Values from experiment

Researchers measured Al6Si2O13 (mullite, single crystal or low-porosity sintered, 1273 K) and found that its thermal conductivity is 4.2 W/(m K).
Researchers measured Pb0.844Ag0.006Sn0.15Se (1.6e+19 carriers per cm³, n-type, Ag counter-doped, total, 300 K) and found that its thermal conductivity is 1.6 W/(m K).